Laboratory data

compound & method & Debye temperature [K] \\
\hline
Ga (low-temperature limit, T to 0 K, calorimetric) & experiment & 317 \\
Bi2Sr2CaCu2O8 (Bi-2212, from low-temperature specific heat fit, calorimetric) & experiment & 217 \\
EuF3 (from temperature dependence of Mössbauer spectral area, 10 to 295 K) & experiment & 283 \\
Ca (calorimetric) & experiment & 226 \\
Ir (approximate value) & experiment & 285 \\
Ag (from sound speed, elastic) & experiment & 216 \\
Pu0.967Ga0.033 (δ (fcc), correlated Debye, Pu-Pu pairs) & experiment & 111 \\
Cu (from heat capacity near half the Debye temperature, calorimetric) & experiment & 310 \\